The band gap is 0.22 eV for Cu2CeSe3 and 0 eV for CeCo12B6.